Experimental results

## Nb3Sn (Pm-3n, A15, along the Nb chains, for Nb-Nb)
Experimental results
bond length: 2.65 Å

## CrS (P63/mmc, NiAs type, for Cr-Cr)
Experimental results
bond length: 2.88 Å

## Ca2AsO4Cl (Pbcm, spodiosite, As-O(2), for As-O)
Experimental results
bond length: 1.679 Å

## Bi(OH)CrO4 (monoclinic, mean over 5 or 6 nearest O, for Bi-O)
Experimental results
bond length: 2.38 Å

## TlCl (Pm-3m, CsCl type, for Tl-Cl)
Experimental results
bond length: 3.33 Å

## CoGe (mC16, for Co-Ge)
Experimental results
bond length: 2.34 Å

## Li (Im-3m, bcc, for Li-Li, 300 K)
Experimental results
bond length: 3.03 Å

## KBr (for K-Br, 293 K)
Experimental results
bond length: 3.295 Å

## PdP2 (C2/c, monoclinic, shorter of two distances, for Pd-P)
Experimental results
bond length: 2.335 Å

## FeCl2 (mean M-X distance, for Fe-Cl)
Experimental results
bond length: 2.497 Å

## Ge (bulk crystalline Ge, for Ge-Ge)
Experimental results
bond length: 2.45 Å

## PuAl2 (Fd-3m, Cu2Mg type, Al-rich, for Pu-Pu)
Experimental results
bond length: 3.398 Å

## LiAlSiO4 (β-eucryptite, average apparent distance, for Si-O, 803 K)
Experimental results
bond length: 1.604 Å

## Ca2Fe2O5 (Pnma, octahedral Fe(1) site, shortest, for Fe-O)
Experimental results
bond length: 1.963 Å

## CuGaS2 (I-42d, chalcopyrite, for Ga-S)
Experimental results
bond length: 2.29 Å

## YCl3 (C2/m, AlCl3 type, for Y-Cl)
Experimental results
bond length: 2.58 Å